Experimental results

## HoSb (Fm-3m, NaCl type)
Experimental results
Néel temperature: 5.5 K

## Er (antiferromagnetic to paramagnetic transition)
Experimental results
Néel temperature: 85 K

## LaMn3Cr4O12 (A-site ordered perovskite, A'-site Mn sublattice)
Experimental results
Néel temperature: 50 K

## Gd2ClC
Experimental results
Néel temperature: 32 K

## Cu(NH3)4SO4(H2O) (three-dimensional long-range ordering of linear-chain magnet)
Experimental results
Néel temperature: 0.37 K

## UNi2Al3
Experimental results
Néel temperature: 4.3 K

## Sr2NiMoO6
Experimental results
Néel temperature: 71 K

## YMnO3 (film, hexagonal, antiferromagnetic phase in strain-relaxed regions, coexisting with ferromagnetic phase, film on Al2O3)
Experimental results
Néel temperature: 36 K

## BaFe2As2 (spin density wave ordering)
Experimental results
Néel temperature: 138 K

## CrTe0.1Sb0.9
Experimental results
Néel temperature: 700 K

## Mn3.5Co0.5N (polycrystal, antiperovskite, transition from ferrimagnetic to noncollinear antiferromagnetic phase)
Experimental results
Néel temperature: 256 K

## YBaCo4O7 (polycrystal, stoichiometric, distorted sample; upper magnetic transition)
Experimental results
Néel temperature: 104 K